Measured properties

| compound | shear modulus [GPa], experimental |
|---|---|
| Cd (polycrystal, 298 K) | 24 |